As (smoothed by polynomial fit in temperature, 500 K) was studied experimentally, and its thermal conductivity equals 35 W/(m K).

LiAlSi4O10 (petalite, 298 K) was studied experimentally, and its thermal conductivity equals 3.6 W/(m K).

CaCO3 (R-3c, calcite, in the basal plane, 83 K) was studied experimentally, and its thermal conductivity equals 18 W/(m K).

GaAs (cubic, 298 K) was studied experimentally, and its thermal conductivity equals 46 W/(m K).

Er (P63/mmc, hcp, 298 K) was studied experimentally, and its thermal conductivity equals 14 W/(m K).

As measured, UO2 (ceramic, rough guide value, 673 K) is found to have a thermal conductivity of 5.5 W/(m K).

As measured, Ag is found to have a thermal conductivity of 418 W/(m K).

As measured, KCl (pressed at 8900 atm, 83 K) is found to have a thermal conductivity of 40 W/(m K).

Pb0.995Sn0.005Te0.847Se0.15I0.003 (Fm-3m, 2.1e+19 carriers per cm³, rock-salt, lattice part, n-type, iodine-doped, 298 K) was studied experimentally, and its thermal conductivity equals 1.2 W/(m K).

As measured, C (diamond, type IIa, 400 K) is found to have a thermal conductivity of 1540 W/(m K).

AlN (ceramic, lowest of five commercial grades, 298 K) was studied experimentally, and its thermal conductivity equals 90 W/(m K).

As measured, Fe3Al2(SiO4)3 (almandine, 293 K) is found to have a thermal conductivity of 3.3 W/(m K).

LaB6 (Pm-3m, CaB6 type) was studied experimentally, and its thermal conductivity equals 48 W/(m K).

As measured, CoSb3 (skutterudite, approximate) is found to have a thermal conductivity of 10 W/(m K).

(La0.14Ce0.14Pr0.14Nd0.14Sm0.14Eu0.14Gd0.14)2(Sn0.33Hf0.33Zr0.33)2O7 was studied experimentally, and its thermal conductivity equals 2 W/(m K).

Ag (173 K) was studied experimentally, and its thermal conductivity equals 419 W/(m K).

As measured, Tl2SnTe5 (total, approximate value) is found to have a thermal conductivity of 0.5 W/(m K).

MgCl2(H2O)6 was studied experimentally, and its thermal conductivity equals 0.69 W/(m K).

Fe (standard conditions) was studied experimentally, and its thermal conductivity equals 74 W/(m K).

Si (600 K) was studied experimentally, and its thermal conductivity equals 64 W/(m K).

CuI (from smoothed fit to data, 298 K) was studied experimentally, and its thermal conductivity equals 1.7 W/(m K).

NiO (compact, not the porous sample, 700 K) was studied experimentally, and its thermal conductivity equals 6.3 W/(m K).

As measured, Cs8Zn4Sn42 (clathrate-I, 298 K) is found to have a thermal conductivity of 1.5 W/(m K).

As measured, Ni (commercially pure metal, 293 K) is found to have a thermal conductivity of 89 W/(m K).